- SiC (P63mc, 4H, mean barrier, annealed at 700 C, with Ni, 98 to 473 K): Schottky barrier for electrons (experimental) 1.7 eV
- Al0.15Ga0.85N (film, 1e+17 carriers per cm³, with Ni): Schottky barrier for electrons (experimental) 1.3 eV
- SiC (P63mc, (000-1) face, 4H, n-type, C face, with Au, 300 K): Schottky barrier for electrons (experimental) 2.1 eV
- Si (n-type, with Fe): Schottky barrier for electrons (experimental) 0.63 eV
- GaAs ((100) face, n-type, air-exposed surface, interfacial reaction likely, with Pt): Schottky barrier for electrons (experimental) 1 eV
- Ge (with Al): Schottky barrier for electrons (experimental) 0.5 eV
- Ga2O3 (C2/m, β, n-type, doping 5-8E18 per cm3, e-beam evaporated contact, ideality factor 1.40, with W): Schottky barrier for electrons (experimental) 0.91 eV
- ZnO ((0001) face, remote oxygen plasma cleaned, ideality factor 1.3, with Pd): Schottky barrier for electrons (experimental) 0.53 eV
- GaP (n-type; average where reported values spread, with Ni, 300 K): Schottky barrier for electrons (experimental) 1.3 eV
- GaN (approximate value, with PtSi): Schottky barrier for electrons (experimental) 0.8 eV
- GaAs (n-type, electrodeposited contact on anodically etched surface, with Sn): Schottky barrier for electrons (experimental) 0.68 eV
- Si ((111) face, n-type, epitaxial type B interface, with NiSi2): Schottky barrier for electrons (experimental) 0.79 eV